{"formula": "CaF2 ((111) face, extrapolated to 0 K, 0 K)", "source": "experimental", "surface energy [J/m²]": 0.45}
{"formula": "InP ((110) face)", "source": "experimental", "surface energy [J/m²]": 0.86}
{"formula": "CaF2 ((111) face, 77 K)", "source": "experimental", "surface energy [J/m²]": 0.45}
{"formula": "BaF2 (fracture surface energy of cleavage plane, in liquid nitrogen, 77 K)", "source": "experimental", "surface energy [J/m²]": 0.31}
{"formula": "NaCl (in air)", "source": "experimental", "surface energy [J/m²]": 0.3}
{"formula": "InAs ((110) face)", "source": "experimental", "surface energy [J/m²]": 0.43}
{"formula": "Si (Fd-3m, (110) face, diamond)", "source": "experimental", "surface energy [J/m²]": 1.43}
{"formula": "CaCO3 (R-3c, (10-11) face, calcite, 298 K)", "source": "experimental", "surface energy [J/m²]": 0.347}
{"formula": "BaF2 ((111) face)", "source": "experimental", "surface energy [J/m²]": 0.28}
{"formula": "LiF ((100) face, effective fracture surface energy, in liquid N2, 77 K)", "source": "experimental", "surface energy [J/m²]": 0.34}
{"formula": "LiF ((100) face, in liquid nitrogen, 77 K)", "source": "experimental", "surface energy [J/m²]": 0.34}
{"formula": "CaF2 (Fm-3m, fluorite)", "source": "experimental", "surface energy [J/m²]": 0.45}
{"formula": "Si ((111) face)", "source": "experimental", "surface energy [J/m²]": 1}
{"formula": "LiF (fracture surface energy by cleavage, in liquid N2, 77 K)", "source": "experimental", "surface energy [J/m²]": 0.4}
{"formula": "Fe0.942Si0.058 ((100) face, Fe-3% Si taken as weight percent, approximate effective value, 20 K)", "source": "experimental", "surface energy [J/m²]": 1.36}
{"formula": "SiO2 ((10-11) face, quartz)", "source": "experimental", "surface energy [J/m²]": 0.5}
{"formula": "MgO ((100) face, 77 K)", "source": "experimental", "surface energy [J/m²]": 1.2}
{"formula": "GaP ((110) face, fracture energy)", "source": "experimental", "surface energy [J/m²]": 0.94}
{"formula": "CaF2 ((111) face, extrapolated to 0 K, 0 K)", "source": "experimental", "surface energy [J/m²]": 0.51}
{"formula": "Si ((111) face, at low temperature)", "source": "experimental", "surface energy [J/m²]": 1.24}
{"formula": "MgO ((100) face, fracture surface energy)", "source": "experimental", "surface energy [J/m²]": 1.2}
{"formula": "CaF2 ((111) face, fluorite, cleaved and tested in liquid nitrogen, 77 K)", "source": "experimental", "surface energy [J/m²]": 0.45}
{"formula": "KAl2(AlSi3O10)(OH)2 ((001) face, muscovite)", "source": "experimental", "surface energy [J/m²]": 4}
{"formula": "NaCl ((100) face, in liquid N2, 77 K)", "source": "experimental", "surface energy [J/m²]": 0.317}